Laboratory data

## Fe (0 K)
Measured results
magnetic anisotropy constant: 0.057 MJ/m³

## NiFe2O4 (spinel, 77 K)
Measured results
magnetic anisotropy constant: -0.0087 MJ/m³

## BaCo2Fe16O27 (W-type, uniaxial Ku1, 293 K)
Measured results
magnetic anisotropy constant: -0.186 MJ/m³

## MnBi (hexagonal, uniaxial KU1, 298 K)
Measured results
magnetic anisotropy constant: 0.91 MJ/m³

## Co (hexagonal, uniaxial constant Ku, rounded value)
Measured results
magnetic anisotropy constant: 0.5 MJ/m³

## BaCo2Fe16O27 (P63/mmc, W-type hexaferrite)
Measured results
magnetic anisotropy constant: -0.35 MJ/m³

## Gd2Co17 (R-3m, Th2Zn17 type)
Measured results
magnetic anisotropy constant: -0.5 MJ/m³

## YFe11TiC0.9 (4.2 K)
Measured results
magnetic anisotropy constant: 1.4 MJ/m³

## Co0.7Zn0.3Fe2O4 (393 K)
Measured results
magnetic anisotropy constant: -0.0041 MJ/m³

## Fe (4.2 K)
Measured results
magnetic anisotropy constant: 0.052 MJ/m³

## Dy (hcp, approximate, c axis hard, 4.2 K)
Measured results
magnetic anisotropy constant: -50 MJ/m³

## SrFe12O19 (M-type hexaferrite, 298 K)
Measured results
magnetic anisotropy constant: 0.35 MJ/m³

## (Gd0.95Tb0.05)24Fe76 (amorphous, film, uniaxial, growth-dependent)
Measured results
magnetic anisotropy constant: 0.035 MJ/m³

## Gd2Co17 (hexagonal, uniaxial Ku1, 298 K)
Measured results
magnetic anisotropy constant: -0.3 MJ/m³

## LaCo4B (K1, 4.2 K)
Measured results
magnetic anisotropy constant: 0.58 MJ/m³

## Ba2Co2Fe12O22 (Y-type hexaferrite)
Measured results
magnetic anisotropy constant: -0.26 MJ/m³

## Co0.8Fe2.2O4 (Fd-3m, spinel, K1)
Measured results
magnetic anisotropy constant: 0.29 MJ/m³

## BaFe18O27 (W-type hexagonal ferrite, 293 K)
Measured results
magnetic anisotropy constant: 0.3 MJ/m³

## Fe3Al (Fe3Al-type ordered, K1, annealed, ordered, 80 K)
Measured results
magnetic anisotropy constant: -0.019 MJ/m³

## Mn1.5Ga (P4/mmm, film, L10, perpendicular, epitaxial on GaAs(001), highest of growth series, 298 K)
Measured results
magnetic anisotropy constant: 2.17 MJ/m³

## BaNi2Fe16O27 (W-type, uniaxial Ku1, 293 K)
Measured results
magnetic anisotropy constant: 0.21 MJ/m³

## Dy (hcp, 77 K)
Measured results
magnetic anisotropy constant: -37 MJ/m³

## Mn0.96Co0.056Fe1.91O4 (200 K)
Measured results
magnetic anisotropy constant: 0.021 MJ/m³

## Sm0.85Tm2.15Fe5O12 (film, garnet, uniaxial anisotropy of bubble film)
Measured results
magnetic anisotropy constant: 0.019 MJ/m³